{"formula": "C (amorphous, film, amorphous carbon, C 1s, for C, 298 K)", "source": "lab-measured", "core-level binding energy [eV]": 284.6}